composition	unit cell (measured)
YFe10.4W1.6 (I4/mmm, ThMn12 type)	a = 8.513 Å, c = 4.76 Å
Cu2V2O7 (α)	a = 20.645 Å, b = 8.383 Å, c = 6.442 Å